{"formula": "SrCl2 (ceramic, hot-pressed, impure, corrected for 3 vol% TiO2 opacifier, 400 K)", "source": "experimental", "thermal conductivity [W/(m K)]": 1.3}
{"formula": "Cr (near room temperature)", "source": "experimental", "thermal conductivity [W/(m K)]": 93.7}
{"formula": "SiO2 (amorphous, quartz glass, 373 K)", "source": "experimental", "thermal conductivity [W/(m K)]": 1.42}
{"formula": "Al2O3 (ceramic, 99.5% purity, 393 K)", "source": "experimental", "thermal conductivity [W/(m K)]": 29.4}
{"formula": "KH2PO4 (tetragonal, in the basal plane, 300 K)", "source": "experimental", "thermal conductivity [W/(m K)]": 1.42}
{"formula": "Au", "source": "experimental", "thermal conductivity [W/(m K)]": 302}
{"formula": "Ag (99.9% pure, 373 K)", "source": "experimental", "thermal conductivity [W/(m K)]": 415}
{"formula": "Cs (purest specimen, impurity-limited, 4.2 K)", "source": "experimental", "thermal conductivity [W/(m K)]": 110}
{"formula": "SiO2 (amorphous, amorphous silica, 298 K)", "source": "experimental", "thermal conductivity [W/(m K)]": 1.36}
{"formula": "Ni (Fm-3m, fcc, 99.94% purity, 773 K)", "source": "experimental", "thermal conductivity [W/(m K)]": 61.9}
{"formula": "CaCO3 (calcite, in the basal plane, 273 to 290 K)", "source": "experimental", "thermal conductivity [W/(m K)]": 3.31}
{"formula": "CsBr (cubic, 300 K)", "source": "experimental", "thermal conductivity [W/(m K)]": 0.85}
{"formula": "NaF (crystal 607167J, 14.5 K)", "source": "experimental", "thermal conductivity [W/(m K)]": 10950}
{"formula": "Al (99.999% pure, annealed, 40 K)", "source": "experimental", "thermal conductivity [W/(m K)]": 2100}
{"formula": "C (graphite, vapor-grown fiber heat treated to 3000 C, along fiber axis, along a)", "source": "experimental", "thermal conductivity [W/(m K)]": 1300}
{"formula": "SiC (1e+17 carriers per cm³, n-type, N-doped, 273 K)", "source": "experimental", "thermal conductivity [W/(m K)]": 500}
{"formula": "Bi2Te3 (p-type, typical value, 298 K)", "source": "experimental", "thermal conductivity [W/(m K)]": 2.06}
{"formula": "Mo (1500 K)", "source": "experimental", "thermal conductivity [W/(m K)]": 98}
{"formula": "MgO (ceramic, dense, fine-grained, typical value, 1273 K)", "source": "experimental", "thermal conductivity [W/(m K)]": 7}
{"formula": "CaO (1273 K)", "source": "experimental", "thermal conductivity [W/(m K)]": 7.79}
{"formula": "Cd (373 K)", "source": "experimental", "thermal conductivity [W/(m K)]": 85.56}
{"formula": "ThN (zone-melted, high density, 151.8 K)", "source": "experimental", "thermal conductivity [W/(m K)]": 56.32}
{"formula": "Ti (1273 K)", "source": "experimental", "thermal conductivity [W/(m K)]": 23}
{"formula": "Pd (293 K)", "source": "experimental", "thermal conductivity [W/(m K)]": 74}